Experimental results

Measurements on Na (298 K) yield a heat capacity of 27 J/(mol K). Measurements on Fe (mean over temperature range, 273 to 373 K) yield a heat capacity of 26 J/(mol K). Measurements on Tm (P63/mmc, hcp, 298 K) yield a heat capacity of 27 J/(mol K). By experiment, one obtains for CdSO4(H2O) (monoclinic) a heat capacity of 135 J/(mol K). By experiment, one obtains for Er (hexagonal, 273 K) a heat capacity of 28 J/(mol K). Measurements on In (face-centred tetragonal, 293 K) yield a heat capacity of 27 J/(mol K). Measurements on C (diamond, 273 K) yield a heat capacity of 5.2 J/(mol K). By experiment, one obtains for MgO (cubic) a heat capacity of 35 J/(mol K). Measurements on La2(SO4)3 (orthorhombic, 298 K) yield a heat capacity of 280 J/(mol K). Measurements on Ir (Fm-3m, A1 (fcc), 298 K) yield a heat capacity of 26 J/(mol K). By experiment, one obtains for Nb (labelled as constant-volume specific heat, 300 K) a heat capacity of 25 J/(mol K). Measurements on BeO (298 K) yield a heat capacity of 26 J/(mol K). By experiment, one obtains for Ni (mean over range, 273 to 373 K) a heat capacity of 26 J/(mol K). By experiment, one obtains for Pt0.826Rh0.174 (approximate, 293 K) a heat capacity of 26 J/(mol K). Measurements on KBrO3 (298 K) yield a heat capacity of 105 J/(mol K). By experiment, one obtains for Cr (mean over 0 to 100 C, 273 to 373 K) a heat capacity of 24 J/(mol K). Measurements on Yb2O3 (powder, 300.41 K) yield a heat capacity of 116 J/(mol K). By experiment, one obtains for MnCl2 (298 K) a heat capacity of 73 J/(mol K). By experiment, one obtains for Ca2MgSi2O7 (P-421m, akermanite, 298 K) a heat capacity of 214 J/(mol K). By experiment, one obtains for Cu0.978Ni0.022 a heat capacity of 24 J/(mol K). By experiment, one obtains for Rb (Im-3m, bcc, 293 K) a heat capacity of 30 J/(mol K). By experiment, one obtains for Ce (mean value, about room temperature to 100 C) a heat capacity of 26 J/(mol K). Measurements on MgO (polycrystal, 98% dense, 300 K) yield a heat capacity of 36 J/(mol K). By experiment, one obtains for Sc (hexagonal close-packed, 273 K) a heat capacity of 26 J/(mol K). By experiment, one obtains for Fe (Im-3m, bcc, 99.99% Fe, annealed, 293 K) a heat capacity of 24 J/(mol K). Measurements on AlCl3 (CrCl3 type, 298 K) yield a heat capacity of 92 J/(mol K). Measurements on La (P63/mmc, A3 (hexagonal), 298 K) yield a heat capacity of 28 J/(mol K). Measurements on Sc (P63/mmc, hcp) yield a heat capacity of 25 J/(mol K). Measurements on V (293 K) yield a heat capacity of 25 J/(mol K). By experiment, one obtains for CdCl2 (298 K) a heat capacity of 77 J/(mol K). By experiment, one obtains for Ca (300 K) a heat capacity of 26 J/(mol K). Measurements on Os (300 K) yield a heat capacity of 25 J/(mol K).